Values from experiment

Measurements on TlCdF3 yield a shear modulus of 22.8 GPa.
By experiment, one obtains for Cu (polycrystal, 298 K) a shear modulus of 49.25 GPa.